Laboratory data

Task: give the experimental result for Be3Al2Si6O18 (beryl).
Answer: heat capacity 464.6 J/(mol K)

Task: give the experimental result for Ni2Si (298.15 K).
Answer: heat capacity 72.57 J/(mol K)

Q: What heat capacity has been measured for Zn (nominal value for 0-400 C)?
A: 24.8 J/(mol K).

Task: give the experimental result for SiO2 (alpha, 298 K).
Answer: heat capacity 44.43 J/(mol K)

Q: What heat capacity has been measured for PbB4O7 (298 K)?
A: 168 J/(mol K).

Q: What heat capacity has been measured for AlSb (F-43m, zincblende)?
A: 48.4 J/(mol K).

Q: What heat capacity has been measured for Zr (polycrystal, commercially pure, 99.2% Zr+Hf, up to 4.5 wt% Hf)?
A: 26 J/(mol K).

Task: give the experimental result for ZnCl2 (298 K).
Answer: heat capacity 67.53 J/(mol K)

Q: What heat capacity has been measured for SiO2 (amorphous, 298 K)?
A: 43.74 J/(mol K).

Q: What heat capacity has been measured for SiC (ceramic, alpha, sintered, >98 wt% SiC, bulk density 3.14-3.18 g/cm3, 298 K)?
A: 26.8 J/(mol K).

Q: What heat capacity has been measured for VO (298 K)?
A: 45 J/(mol K).

Task: give the experimental result for Rb (Im-3m, bcc).
Answer: heat capacity 29.1 J/(mol K)

Task: give the experimental result for GaBr3 (298.15 K).
Answer: heat capacity 101.7 J/(mol K)

Task: give the experimental result for Al.
Answer: heat capacity 23.66 J/(mol K)

Q: What heat capacity has been measured for KCl (300 K)?
A: 51.37 J/(mol K).

Task: give the experimental result for Ru (hexagonal, 298 K).
Answer: heat capacity 24.1 J/(mol K)